Reported measurements

| composition | elastic constant C16 [GPa], measured |
|---|---|
| CaWO4 | 16 |